Measured properties

In the laboratory, NaBF4 (at 589 nm, ferruccite, orthorhombic) shows a refractive index of 1.3012.
According to lab measurements, SrAl12O19 (at 589 nm, middle principal value) has a refractive index of 1.702.
In the laboratory, ZnSO4(H2O)7 (at 656 nm, middle principal value) shows a refractive index of 1.4776.
According to lab measurements, Al2O3 (R-3c, at 200 nm, sapphire, along c) has a refractive index of 1.91.
In the laboratory, Mg(BO2)2 (at 589 nm, least principal value) shows a refractive index of 1.605.
In the laboratory, MgO (film, at 550 nm) shows a refractive index of 1.7.
According to lab measurements, Mg16Fe4(SiO4)10 (at 589 nm, olivine, least principal value) has a refractive index of 1.674.
In the laboratory, Se (amorphous, at 589 nm, red amorphous) shows a refractive index of 2.94.
According to lab measurements, Ag (film, at 400 nm, evaporated on glass, annealed or aged) has a refractive index of 0.075.
In the laboratory, Mn(OH)2 (at 589 nm, in the basal plane) shows a refractive index of 1.723.
In the laboratory, Nd(NO3)3(H2O)6 (at 589 nm, greatest principal value) shows a refractive index of 1.56.
According to lab measurements, Nd2(SO4)3(H2O)8 (at 589 nm, middle principal value) has a refractive index of 1.551.
According to lab measurements, ZrSiO4 (at 589 nm, zircon, normal, non-metamict, least principal value) has a refractive index of 1.925.
According to lab measurements, BaMgF4 (least principal value) has a refractive index of 1.4436.
According to lab measurements, TeO2 (uniaxial, in the basal plane) has a refractive index of 2.2749.
In the laboratory, Al (at 657 nm) shows a refractive index of 1.48.
According to lab measurements, Ca2Mn(AsO4)2(H2O)2 (at 589 nm, brandtite) has a refractive index of 1.711.
According to lab measurements, InPO4 (orthorhombic, middle principal value) has a refractive index of 1.618.
According to lab measurements, ZnF2 (at 589 nm, in the basal plane) has a refractive index of 1.51.
In the laboratory, Hg2Br2 (β, tetragonal, in the basal plane) shows a refractive index of 2.12.
According to lab measurements, K2Fe(SO4)2(H2O)6 (at 589 nm, middle principal value) has a refractive index of 1.4832.
According to lab measurements, ZnO (at 600 nm, in the basal plane) has a refractive index of 1.999.
According to lab measurements, MgF2 (at 184.968 nm, in the basal plane, 294 K) has a refractive index of 1.4342.
According to lab measurements, MgGeO3 (at 589 nm, greatest principal value) has a refractive index of 1.759.
According to lab measurements, Cr (at 1880 nm, 298 K) has a refractive index of 3.96.
In the laboratory, Y2O3 (film, visible) shows a refractive index of 1.72.
In the laboratory, GaAs (at 100000 nm) shows a refractive index of 3.625.
In the laboratory, Mg3Al2Si3O12 (at 589 nm, pyrope) shows a refractive index of 1.705.
In the laboratory, SrTiO3 (at 589 nm) shows a refractive index of 2.42.
In the laboratory, CdS (P63mc, at 633 nm, wurtzite, in the basal plane) shows a refractive index of 2.46.
According to lab measurements, Ba(UO2)2(PO4)2(H2O)8 (at 589 nm, uranocircite, artificial, made by base exchange from autunite, along c) has a refractive index of 1.604.
In the laboratory, BaSO4 (Pnma, at 589 nm, barite, single value for birefringent mineral) shows a refractive index of 1.64.